{"formula": "Cu3PS2.36Se1.64 (Cu2 to mixed chalcogen site 2, for Cu-(S,Se))", "source": "measured", "bond length [Å]": 2.324}
{"formula": "BaNaB9O15 (average over the Ba coordination shell, for Ba-O)", "source": "measured", "bond length [Å]": 2.971}
{"formula": "CuSO4(H2O)5 (P-1, S1-O3 bond in sulfate ion, for S-O)", "source": "measured", "bond length [Å]": 1.47}
{"formula": "CsH3(SO4)2 (S-OH bond, H2SO4 unit, for S-O)", "source": "measured", "bond length [Å]": 1.537}
{"formula": "V16N1.5 (P42/mnm, tetragonal, shorter of two N-V distances, for N-V)", "source": "measured", "bond length [Å]": 1.88}
{"formula": "Fe2SiO4 (Pnma, olivine, mean over the tetrahedron, for Si-O)", "source": "measured", "bond length [Å]": 1.636}
{"formula": "CuFe2(SO4)4(H2O)6 (ransomite, to H2O, other two of four square-planar bonds, for Cu-O)", "source": "measured", "bond length [Å]": 2.01}
{"formula": "Ba2YCu3O6.5 (Y-O(2), for Y-O)", "source": "measured", "bond length [Å]": 2.404}